composition & method & melting point [K] \\
\hline
Ni2P & experiment & 1383 \\